| formula | linear thermal expansion coefficient [10⁻⁶/K], experimental |
|---|---|
| Al2O3 (ceramic, 99.9% pure, translucent, 298 to 1473 K) | 8.3 |
| SiC (ceramic, α) | 4.5 |
| Na3.5Zr2Si2.5P0.5O12 (ceramic, NaSICON, 298 to 1073 K) | 8.1 |
| Cr3C2 (300 to 373 K) | 8.8 |
| Bi (polycrystal, rhombohedral, 295 K) | 13 |
| BeO (ceramic) | 4.8 |
| Mo2Ti2AlC3 (polycrystal, hot-pressed, 99% dense, 350 to 1100 K) | 11 |
| SrCrSn(PO4)3 (R-3, powder, NZP type, along c, 298 to 1073 K) | 2.9 |
| SiC (473 to 1273 K) | 4.5 |
| BeO (ceramic, 99.5% beryllia, about 95% dense) | 7.5 |
| BeO (ceramic, 99% BeO, 298 to 473 K) | 5 |
| Al2O3 (R-3c, sapphire, 300 K) | 5.5 |
| NbO2 (I41/a, low-temperature tetragonal, pseudorutile cell axis, along c, 373 K) | 9.3 |
| Cu (commercial purity, typical value) | 17 |
| In (along c, 200 K) | 5.6 |
| CaSO4(H2O)2 (gypsum, in (010) plane, 51.3 deg from c, along principal axis III, 298 K) | 1.4 |
| Na0.99Ag0.01Cl (NaCl doped with 1% Ag, 285 K) | 39 |
| Ba3Gd3Co2Fe2Ni2O18 (double perovskite, oxygen-deficient (O6-delta), high-temperature range, may include chemical expansion, 873 to 1173 K) | 17 |
| SiO2 (quartz, in the basal plane, 298 to 773 K) | 22 |
| Al6Si2O13 (ceramic, mullite, insulating ceramic, density 2.6 g/cm3) | 4.6 |
| La2S3 (cubic) | 9.9 |
| Pb (mean coefficient, 273 to 373 K) | 29 |
| Hf (averaged over directions, 1000 K) | 8 |
| LuVO4 (I41/amd, approximate literature average, along a) | 4 |